Pb(Yb0.275Nb0.275Ti0.45)O3 (perovskite, Ba-doped) by measurement -> ferroelectric Curie temperature 325 °C
(Eu0.1Gd0.9)2(MoO4)3 by measurement -> ferroelectric Curie temperature 157 °C
CaBi2Ta2O9 (ceramic, bismuth layer-structured, m=2) by measurement -> ferroelectric Curie temperature 923 °C
Bi0.7035Ba0.33Fe0.6499Ga0.0201Ti0.33O3 by measurement -> ferroelectric Curie temperature 454 °C
PbTiO3 (tetragonal perovskite) by measurement -> ferroelectric Curie temperature 490 °C
Bi0.5Na0.5TiO3 by measurement -> ferroelectric Curie temperature 320 °C
Ba0.67Sr0.33Nb2O6 (on cooling) by measurement -> ferroelectric Curie temperature 155 °C
K0.5Na0.5NbO3 (ceramic, tetragonal to cubic transition) by measurement -> ferroelectric Curie temperature 385 °C
BaTiO3 (approximate, cubic to tetragonal on cooling, varies with impurities and defects) by measurement -> ferroelectric Curie temperature 130 °C
BaTiO3 (perovskite, cubic to tetragonal transition, on cooling) by measurement -> ferroelectric Curie temperature 130 °C
Bi3NbTiO9 (ceramic, Aurivillius, textured 70%, hot pressed) by measurement -> ferroelectric Curie temperature 907 °C
KIO3 (transition from an already polar (pyroelectric) phase; ferroelectric polarisation arises perpendicular to pyroelectric polarisation) by measurement -> ferroelectric Curie temperature 212 °C
PbMg0.2367Nb0.4733Ti0.29O3 (complete depolarisation) by measurement -> ferroelectric Curie temperature 129 °C
Ba0.995La0.005TiO3 (ceramic) by measurement -> ferroelectric Curie temperature 109 °C
Pb0.98La0.02Zr0.54Ti0.46O3 (ceramic, rhombohedral, nominal composition, pore-free) by measurement -> ferroelectric Curie temperature 345 °C
SrBi2Ta2O9 (film, approximate value) by measurement -> ferroelectric Curie temperature 310 °C
K0.42Na0.52Li0.04Ag0.02Nb0.91Ta0.05Sb0.04O3 (ceramic) by measurement -> ferroelectric Curie temperature 353 °C
Pb0.99Ca0.006Nb1.98Ti0.01O5.986 (ceramic, orthorhombic tungsten bronze, doped with 0.3 wt% CeO2) by measurement -> ferroelectric Curie temperature 550 °C
Ba0.90Sr0.10TiO3 (ceramic) by measurement -> ferroelectric Curie temperature 108 °C
Ba0.85Ca0.15Ti0.95Zr0.05O3 (ceramic, [001]-textured ceramic) by measurement -> ferroelectric Curie temperature 109 °C
K0.5Na0.5NbO3 (ceramic, perovskite, tetragonal to cubic transition) by measurement -> ferroelectric Curie temperature 420 °C
K0.622Na0.378NbO3 (tetragonal-cubic transition, at 10 kHz) by measurement -> ferroelectric Curie temperature 431 °C
BaTiO3 (tetragonal perovskite, approximate, flux-grown crystals) by measurement -> ferroelectric Curie temperature 120 °C
Bi0.3Pb0.49Ba0.0617Sr0.1483Sc0.3Ti0.7O3 (ceramic) by measurement -> ferroelectric Curie temperature 246 °C